{"formula": "VO2 (P21/c, monoclinic, low-temperature, short distance within V pair, for V-V)", "source": "lab-measured", "bond length [Å]": 2.6}
{"formula": "CuSiO3 (chain silicate, in CuO4 square plane, for Cu-O)", "source": "lab-measured", "bond length [Å]": 1.9}
{"formula": "CsCuCl3 (shorter of two bond lengths in Jahn-Teller distorted coordination, for Cu-Cl)", "source": "lab-measured", "bond length [Å]": 2.3}
{"formula": "CePt4Ge12 (filled skutterudite, for Ce-Ge)", "source": "lab-measured", "bond length [Å]": 3.3}
{"formula": "Ba2CuF6 (C2/m, two short bonds of compressed octahedron; structure possibly an average without superstructure, for Cu-F)", "source": "lab-measured", "bond length [Å]": 1.9}
{"formula": "Zn (for Zn-Zn)", "source": "lab-measured", "bond length [Å]": 2.7}
{"formula": "CaTiO3 (Pnma, orthorhombic perovskite, for Ca-O)", "source": "lab-measured", "bond length [Å]": 2.4}
{"formula": "K2PaF7 (C2/c, shortest of several Pa-F distances, for Pa-F)", "source": "lab-measured", "bond length [Å]": 2.1}
{"formula": "Eu5Sn3S12 (Pmc21, shortest bond at Sn(2) site, for Sn-S)", "source": "lab-measured", "bond length [Å]": 2.5}
{"formula": "P (black phosphorus, orthorhombic, in-plane bond, for P-P)", "source": "lab-measured", "bond length [Å]": 2.2}
{"formula": "Cs11O3 (P21/c, mean, Cs coordinated by two O, for Cs-O)", "source": "lab-measured", "bond length [Å]": 2.9}
{"formula": "LuNb6Cl18 (mean, apical (outer) Cl ligand, for Nb-Cl)", "source": "lab-measured", "bond length [Å]": 2.6}
{"formula": "GdCo2 (Laves phase, for Gd-Co)", "source": "lab-measured", "bond length [Å]": 3}
{"formula": "Te (alpha-Se type, for Te-Te)", "source": "lab-measured", "bond length [Å]": 2.8}
{"formula": "MnP4 (triclinic 6-layer (6L), average over the six metal-P bonds, for Mn-P)", "source": "lab-measured", "bond length [Å]": 2.3}
{"formula": "CrO3 (unshared (terminal) oxygen, for Cr-O)", "source": "lab-measured", "bond length [Å]": 1.6}
{"formula": "Mg1.8Fe0.2SiO4 (Pnma, olivine, mean over SiO4 tetrahedron, for Si-O, 297 K)", "source": "lab-measured", "bond length [Å]": 1.6}
{"formula": "Fe2La2S5 (Cmc21, mean, octahedral Fe site, for Fe-S)", "source": "lab-measured", "bond length [Å]": 2.6}
{"formula": "RbI (face-centered cubic alkali halide, for Rb-I)", "source": "lab-measured", "bond length [Å]": 3.7}
{"formula": "ICl2AlCl4 (within ICl2+ cation, longer bond, for I-Cl)", "source": "lab-measured", "bond length [Å]": 2.3}
{"formula": "Kr (Fm-3m, fcc, cryogenic solid, for Kr-Kr)", "source": "lab-measured", "bond length [Å]": 4}
{"formula": "CePt4Ge12 (Im-3, filled skutterudite, for Ce-Ge)", "source": "lab-measured", "bond length [Å]": 3.3}
{"formula": "KBrO4 (Pnma, barite type, for Br-O, 298 K)", "source": "lab-measured", "bond length [Å]": 1.6}
{"formula": "Pb3(PO4)2 (C2/c, monoclinic, room-temperature form, shortest Pb-O distance, for Pb-O, 297 K)", "source": "lab-measured", "bond length [Å]": 2.3}